Laboratory data

Mo (Im-3m, bcc, 298 K) was studied experimentally, and its elastic constant C44 equals 110 GPa.
As measured, Cd (P63/mmc, hcp, 300 K) is found to have an elastic constant C44 of 20.25 GPa.
As measured, NH4LiSO4 (II, 295.15 K) is found to have an elastic constant C44 of 15.43 GPa.
As measured, Pu0.98Ga0.02 (Fm-3m, δ (fcc), 0.6 wt% Ga, from phonon dispersion slopes near zone centre) is found to have an elastic constant C44 of 30.53 GPa.
Fe3Si (Fm-3m, DO3) was studied experimentally, and its elastic constant C44 equals 135.55 GPa.
As measured, Pd (cubic, 298 K) is found to have an elastic constant C44 of 71.6 GPa.
CaF2 (cubic, 298 K) was studied experimentally, and its elastic constant C44 equals 33.8 GPa.
As measured, Zn (hexagonal, 293 K) is found to have an elastic constant C44 of 38.3 GPa.
GaAs (F-43m, β-ZnS type, 298 K) was studied experimentally, and its elastic constant C44 equals 59.52 GPa.
As measured, Rb (cubic, 170 K) is found to have an elastic constant C44 of 1.71 GPa.
As measured, MgF2 is found to have an elastic constant C44 of 56.5 GPa.
As measured, NaCl (293 K) is found to have an elastic constant C44 of 12.8 GPa.